Reported measurements

| formula | standard entropy [J/(mol K)], measured |
|---|---|
| SnO (298 K) | 56.6 |
| Be2SiO4 (R-3, phenakite, 298.15 K) | 64.5 |
| Ca(OH)2 (hexagonal, 298 K) | 83.4 |
| La2Te3 (cubic, 298 K) | 231.7 |
| NiSeO3(H2O)2 (derived from formation enthalpy and Gibbs energy, 298 K) | 196.27 |
| NiCO3 (298 K) | 91.63 |
| FeCO3 (298 K) | 95.88 |
| KMg3AlSi3O10(OH)2 (phlogopite, Al/Si disordered, 298.15 K) | 334.6 |
| MgSiO3 (298 K) | 67.77 |
| Mo (Im-3m, bcc, 298 K) | 28.7 |
| CaAl2Si2O8 (triclinic, 298.15 K) | 199.3 |
| MoO3 (Pnma, orthorhombic, 298 K) | 77.7 |